Experimental results

Measurements on TlInSe2 (TlSe type, forbidden direct transition fit, optical absorption) yield a smallest direct gap of 1.4 eV. Measurements on Si (at the Gamma point) yield a smallest direct gap of 3.4 eV. By experiment, one obtains for MoSe2 (P63/mmc, 2H, A exciton series limit, E perpendicular to c, exciton absorption series, 77 K) a smallest direct gap of 1.7 eV. Measurements on SrSe (at X, 2 K) yield a smallest direct gap of 4.5 eV. By experiment, one obtains for AlAs (recommended value) a smallest direct gap of 3.0 eV. By experiment, one obtains for CdSiP2 (298 K) a smallest direct gap of 2.6 eV. Measurements on C (Fd-3m, diamond) yield a smallest direct gap of 7.3 eV. Measurements on ReSi2 (film, phase may be ReSi1.75, optical absorption) yield a smallest direct gap of 0.4 eV. By experiment, one obtains for SnS (α, orthorhombic) a smallest direct gap of 1.3 eV. By experiment, one obtains for Si (at Γ point, 4.2 K) a smallest direct gap of 3.4 eV. By experiment, one obtains for GaP (Γ1c-Γ15v transition, 300 K) a smallest direct gap of 2.8 eV. Measurements on AlAs (E0 transition at zone centre, optical spectroscopy) yield a smallest direct gap of 3.1 eV. By experiment, one obtains for GaP (300 K) a smallest direct gap of 2.8 eV. By experiment, one obtains for InSe (layered, optical) a smallest direct gap of 1.4 eV. Measurements on GaP (Γ valley) yield a smallest direct gap of 2.9 eV. By experiment, one obtains for Cu3N (film, direct, activated reactive evaporation) a smallest direct gap of 2.1 eV.